Ni (sublimation enthalpy, recommended value, 298 K) by measurement -> cohesive energy 101.26 kcal/mol
Sr (heat of atomization at 298 K, 298 K) by measurement -> cohesive energy 39.1 kcal/mol
S (enthalpy of atomisation at 298 K, 298.15 K) by measurement -> cohesive energy 66.2 kcal/mol
Xe (solid, bulk sublimation latent heat) by measurement -> cohesive energy 3.76 kcal/mol